[experimental] ZrSiO4 (at 589 nm, zircon, high (crystalline) zircon, in the basal plane): refractive index = 1.93